Laboratory data

Experiment gives Pd (200 K) a resistivity of 6.887 μΩ cm.
Experiment gives Pt (residual resistivity subtracted, 200 K) a resistivity of 6.76 μΩ cm.
Experiment gives Yb (293 K) a resistivity of 26.4 μΩ cm.
Experiment gives Cs (bcc, 298 K) a resistivity of 20.29 μΩ cm.
Experiment gives BaFe2As2 (approximate, at the SDW transition temperature) a resistivity of 250 μΩ cm.
Experiments find that Cu (423 K) has a resistivity of 2.56 μΩ cm.
Experiments find that Cu (pure sample, 273 K) has a resistivity of 1.5 μΩ cm.
Experiment gives Pt0.8481Ir0.1519 (polycrystal, annealed) a resistivity of 28.5 μΩ cm.
Experiment gives Pd2Si (film, approximate, thin film) a resistivity of 30 μΩ cm.
Experiments find that VC0.72 (cubic, 298 K) has a resistivity of 146 μΩ cm.
Experiment gives Sb (trigonal, 300 K) a resistivity of 40 μΩ cm.
Experiment gives Ti0.99593Mn0.00407 (P63/mmc, polycrystal, hcp, arc-melted, no heat treatment, 273 K) a resistivity of 47.8 μΩ cm.
Experiments find that Ag0.98Pd0.02 (77 K) has a resistivity of 1.2 μΩ cm.
Experiment gives Ru (P63/mmc, hcp, 273 K) a resistivity of 7.64 μΩ cm.
Experiment gives Ag (200 K) a resistivity of 1.04 μΩ cm.
Experiments find that Nb5Ge3 has a resistivity of 118.2 μΩ cm.